{"formula": "AlSb (intrinsic, 300 K)", "source": "experimental", "hole mobility [m²/(V s)]": 0.04}
{"formula": "HgTe (F-43m, ZnS type, approximate value, 300 K)", "source": "experimental", "hole mobility [m²/(V s)]": 0.035}
{"formula": "PbSe", "source": "experimental", "hole mobility [m²/(V s)]": 0.087}
{"formula": "Te", "source": "experimental", "hole mobility [m²/(V s)]": 0.054}
{"formula": "InAs (300 K)", "source": "experimental", "hole mobility [m²/(V s)]": 0.02}
{"formula": "Si (low field, typical value)", "source": "experimental", "hole mobility [m²/(V s)]": 0.045}
{"formula": "CdS (P63mc, wurtzite, highest value, Hall, 300 K)", "source": "experimental", "hole mobility [m²/(V s)]": 0.002}
{"formula": "HgTe (highly doped p-type, Hall, 78 K)", "source": "experimental", "hole mobility [m²/(V s)]": 0.03}
{"formula": "InSb (nearly intrinsic, 300 K)", "source": "experimental", "hole mobility [m²/(V s)]": 0.075}
{"formula": "AgBr (photoexcited carriers, impurity-limited, sample dependent, Hall, 4.2 K)", "source": "experimental", "hole mobility [m²/(V s)]": 2.4}
{"formula": "InSb (lightly doped, 298 K)", "source": "experimental", "hole mobility [m²/(V s)]": 0.13}
{"formula": "InAs (intrinsic, 300 K)", "source": "experimental", "hole mobility [m²/(V s)]": 0.045}
{"formula": "Si (Fd-3m, diamond, pure, 77 K)", "source": "experimental", "hole mobility [m²/(V s)]": 1.1}
{"formula": "GaP (lightly doped, 298 K)", "source": "experimental", "hole mobility [m²/(V s)]": 0.012}
{"formula": "GaAs (300 K)", "source": "experimental", "hole mobility [m²/(V s)]": 0.05}
{"formula": "GaP (zincblende, 298 K)", "source": "experimental", "hole mobility [m²/(V s)]": 0.01}
{"formula": "PbSe (Fm-3m, rock salt, 77 K)", "source": "experimental", "hole mobility [m²/(V s)]": 2}
{"formula": "Bi (from galvanomagnetic data, in the basal plane, 300 K)", "source": "experimental", "hole mobility [m²/(V s)]": 0.77}
{"formula": "CdTe (77 K)", "source": "experimental", "hole mobility [m²/(V s)]": 0.1}
{"formula": "AlSb (pure, 300 K)", "source": "experimental", "hole mobility [m²/(V s)]": 0.042}
{"formula": "InAs (F-43m, ZnS type, approximate value, 300 K)", "source": "experimental", "hole mobility [m²/(V s)]": 0.04}
{"formula": "InSb (intrinsic, approximate, 300 K)", "source": "experimental", "hole mobility [m²/(V s)]": 0.08}
{"formula": "ZnS (P63mc, wurtzite, highest value, Hall, 300 K)", "source": "experimental", "hole mobility [m²/(V s)]": 0.01}
{"formula": "GaSb (pure, 300 K)", "source": "experimental", "hole mobility [m²/(V s)]": 0.085}
{"formula": "InSb (F-43m, zinc blende, light holes)", "source": "experimental", "hole mobility [m²/(V s)]": 3}
{"formula": "C (diamond, p-type semiconducting diamond, approximate value, acceptor density 2e16 cm-3, Hall, 300 K)", "source": "experimental", "hole mobility [m²/(V s)]": 0.1}
{"formula": "Bi2Se3 (R-3m, rhombohedral, approximate value, 300 K)", "source": "experimental", "hole mobility [m²/(V s)]": 0.018}